Ag8SiSe6 is a semiconductor whose bandgap is approximately 0.97 eV. MgSiN2 (E_g = 5.6 eV) is an insulator.